Laboratory data

Tl2Pt3ZrS6 (hexagonal) | experimental | unit cell a = 12.24 Å, c = 17.78 Å
Cs2NaScCl6 (Fm-3m, elpasolite (cubic K2NaAlF6 type)) | experimental | unit cell a = 10.488 Å
W2C (α) | experimental | unit cell a = 3 Å
Fe2.779Cr0.231Al0.495Si0.495 (Fm-3m, powder, DO3, 298 K) | experimental | unit cell a = 5.72 Å
GdNi1.85Fe0.15 (Fd-3m, powder, MgCu2 type) | experimental | unit cell a = 7.225 Å
WC (hexagonal) | experimental | unit cell c = 2.86 Å
Co2GeO4 (Fd-3m, spinel) | experimental | unit cell a = 8.318 Å
MgAl2O4 (Fd-3m, spinel, regression of lattice parameter data, value at 0 C, 273 K) | experimental | unit cell a = 8.078 Å
Tc (P63/mmc, hcp, 293 K) | experimental | unit cell a = 2.74 Å, c = 4.39 Å
Li1.06Ni0.5Co0.2Mn0.3O2 (R-3m, powder, synthesised at 850 C) | experimental | unit cell a = 2.869 Å, c = 14.231 Å
LaNi4.1Co0.2Mn0.4Al0.3 | experimental | unit cell a = 5.061 Å, c = 4.036 Å
PbPd3 (Pm-3m, L1_2 (AuCu3 type)) | experimental | unit cell a = 4.01 Å
Ba8Cu5Si41 (Pm-3n, type-I clathrate, 298 K) | experimental | unit cell a = 10.317 Å
ZrCl3 (powder, hexagonal) | experimental | unit cell a = 6.36 Å, c = 6.14 Å
MgO (Fm-3m, NaCl type (B1), 1570 K) | experimental | unit cell a = 4.282 Å
HFeCa2Al2BSi4O16 (axinite) | experimental | unit cell a = 7.157 Å, b = 9.199 Å, c = 8.959 Å
BaGa2SiSe6 (trigonal) | experimental | unit cell a = 9.967 Å, c = 9.047 Å
Cu0.58Ag3.11Pb1.10Bi6.65S13 (mummeite) | experimental | unit cell a = 13.47 Å, b = 4.06 Å, c = 21.63 Å
Rh0.314Se0.686 (Pa-3, powder, pyrite, 68.6 at.% Se, Se-rich RhSe2 phase) | experimental | unit cell a = 5.991 Å
BaNiF4 | experimental | unit cell a = 4.153 Å, b = 14.458 Å, c = 5.799 Å
FeAs (MnP type) | experimental | unit cell a = 6.028 Å, b = 5.439 Å, c = 3.373 Å
Na3Li3Rh2F12 (Ia-3d, garnet) | experimental | unit cell a = 12.415 Å
Pb3(SeO3)Cl4(H2O) (orlandiite) | experimental | unit cell a = 8.136 Å
CeY4S7 (monoclinic Y5S7 type) | experimental | unit cell a = 12.827 Å, b = 3.84 Å
HgZr3 (cubic) | experimental | unit cell a = 5.558 Å
Cu2GeS3 (high-temperature, 298 K) | experimental | unit cell a = 5.317 Å
GdCo2B2 (I4/mmm, 298 K) | experimental | unit cell a = 3.573 Å
CeO2 (cubic) | experimental | unit cell a = 5.42 Å
UO2F2 (R-3m, UO2F2 type) | experimental | unit cell a = 4.192 Å
YFe10.5V1.5 (I4/mmm, ThMn12 type) | experimental | unit cell a = 8.47 Å, c = 4.77 Å
Ca3Li0.25Nb1.75Ga3O12 (Ia-3d, garnet, fiber crystal, melt composition) | experimental | unit cell a = 12.541 Å
GaS (P63/mmc, GaS type) | experimental | unit cell a = 3.587 Å